Measured properties

formula	birefringence (experimental)
K2Ca2Mg(SO4)4(H2O)2 (at 589 nm, polyhalite)	0.019
CsBe2BO3F2 (R32, at 1014 nm)	0.058
(UO3)4(H2O)9 (schoepite, biaxial, ng - np)	0.045
BPO4 (at 1014 nm)	0.0052
CaSiO3 (at 589 nm, wollastonite (β, low-temperature))	0.013
Al2SiO5 (at 589 nm, kyanite, gamma minus alpha)	0.015
BaTiO3 (at 589 nm, tetragonal, optically negative, nc < na, 298 K)	0.055
CaTiSiO5 (titanite, natural gem)	0.12
KNO3 (at 589 nm, orthorhombic nitre)	0.17
WO3 (maximum birefringence, 298 K)	0.42
TiO2 (I41/amd, at 589 nm, anatase)	0.073
CaCO3 (Pnma, aragonite, average value for the natural mineral)	0.153